For KSr₄B₃O₉, $E_g$ = 3.91 eV.

TiB is a metallic conductor, and has no bandgap.

The valence and conduction bands of BAs are separated by about 1.82 eV.

How wide is the bandgap in B₁₂As₂? It's around 3.47 eV.